Measured properties

Task: give the experimental result for LiSrGaF6 (Cr-doped, along c, 298 K).
Answer: thermal conductivity 3.6 W/(m K)

Task: give the experimental result for CaCO3 (calcite, approximate value for the rock-forming mineral).
Answer: thermal conductivity 3.1 W/(m K)

Task: give the experimental result for SiO2 (amorphous, fused quartz, 195 K).
Answer: thermal conductivity 0.95 W/(m K)

Task: give the experimental result for CoSb3 (Im-3, polycrystal, 4.4e+18 carriers per cm³, skutterudite, total, p-type, 98% dense, 298 K).
Answer: thermal conductivity 11.8 W/(m K)

Q: What thermal conductivity has been measured for ZrO2 (ceramic, monoclinic, undoped, 773 K)?
A: 3.8 W/(m K).

Q: What thermal conductivity has been measured for LiF (typical value, depends on purity and specimen size, 1 K)?
A: 10 W/(m K).

Q: What thermal conductivity has been measured for B (800 K)?
A: 9.6 W/(m K).

Task: give the experimental result for Al (99.5% Al, 293 K).
Answer: thermal conductivity 221 W/(m K)

Task: give the experimental result for Y2SiO5 (along b, 298 K).
Answer: thermal conductivity 4.66 W/(m K)

Task: give the experimental result for KF (at 0 or 20 C).
Answer: thermal conductivity 7.11 W/(m K)

Task: give the experimental result for NaCl (273 K).
Answer: thermal conductivity 6.11 W/(m K)

Q: What thermal conductivity has been measured for C (Fd-3m, diamond, natural, type IIa, 293 K)?
A: 2000 W/(m K).

Q: What thermal conductivity has been measured for Rh (1200 K)?
A: 115 W/(m K).

Q: What thermal conductivity has been measured for Al2O3 (ceramic, 1273 K)?
A: 7.3 W/(m K).

Q: What thermal conductivity has been measured for GdB6 (353 K)?
A: 19.5 W/(m K).

Q: What thermal conductivity has been measured for Al6Si2O13 (ceramic, mullite, 1073 K)?
A: 4 W/(m K).